[measured] MgO (Fm-3m, NaCl type): Vickers hardness = 400 kgf/mm²